Reported measurements

[lab-measured] KBr (290 K): electronic permittivity = 2.35
[lab-measured] In2O3 (film, doped with 1.5 at% Eu, sprayed film): electronic permittivity = 4.141
[lab-measured] GaN (film, in the basal plane): electronic permittivity = 5.11
[lab-measured] KBr (from n squared): electronic permittivity = 2.3